Reported measurements

DyNi2Ge2 by measurement -> Néel temperature 11 K
Na2Co3(OH)2(VO4)2 by measurement -> Néel temperature 4.4 K
FeOF (P42/mnm, rutile, approximate) by measurement -> Néel temperature 315 K
NdBa2Cu3O6.94 (powder, Nd sublattice ordering) by measurement -> Néel temperature 0.53 K
BaFe2As2 (spin density wave) by measurement -> Néel temperature 138 K
NdBa2Cu3O6.78 (powder, Nd sublattice ordering, 2-D) by measurement -> Néel temperature 1.5 K
TbCo1.92B2 by measurement -> Néel temperature 13 K
VF2 (proper screw order) by measurement -> Néel temperature 7 K
ErCrO3 (Pnma, Cr sublattice) by measurement -> Néel temperature 133 K
LuMnO3 (P63cm, hexagonal) by measurement -> Néel temperature 91 K
LiNiPO4 (olivine) by measurement -> Néel temperature 21 K
NiTiO3 (R-3, ilmenite) by measurement -> Néel temperature 25 K
CeB6 (Pm-3m, CaB6 type, phase III to phase II transition, zero field, 11B-enriched) by measurement -> Néel temperature 2.35 K
Tb0.1Ho0.9 by measurement -> Néel temperature 144 K
Y0.15Ca0.85MnO3 by measurement -> Néel temperature 111 K
BaFe2As2 (ThCr2Si2 type) by measurement -> Néel temperature 140 K
TbFeO3 (Fe sublattice ordering) by measurement -> Néel temperature 652 K
DyBa2Cu3O6 (powder, Dy ordering, approximate) by measurement -> Néel temperature 0.9 K
MnO (rhombohedral) by measurement -> Néel temperature 122 K
KMnF4(H2O) (canted antiferromagnet) by measurement -> Néel temperature 8.3 K
YBa2(Cu0.91Fe0.09)3O6.1 (powder, tetragonal, quenched, nonsuperconducting) by measurement -> Néel temperature 415 K
TbRh1.5Ir0.5Si2 by measurement -> Néel temperature 75 K
LaMn3Cr4O12 (AA'3B4O12 ordered perovskite, A'-site Mn3+ sublattice) by measurement -> Néel temperature 50 K
Gd2NiGe3 (polycrystal, AlB2-derived hexagonal) by measurement -> Néel temperature 8 K
Fe2O3 (R-3c, hematite (α), weakly ferromagnetic (canted) to paramagnetic transition) by measurement -> Néel temperature 956 K
LaFeO3 (perovskite) by measurement -> Néel temperature 740 K
Pr0.5Dy0.5Ni2B2C by measurement -> Néel temperature 5 K
KO2 (compatible with antiferromagnetic order) by measurement -> Néel temperature 7 K
SmFeO3 (orthorhombic, Fe sublattice ordering, hydrothermal sample) by measurement -> Néel temperature 676 K
SmCrO3 (Pnma, Cr sublattice) by measurement -> Néel temperature 192 K
Fe0.678Cd0.322Cl2 by measurement -> Néel temperature 7 K
YbFeO3 (magnetic ordering temperature) by measurement -> Néel temperature 630 K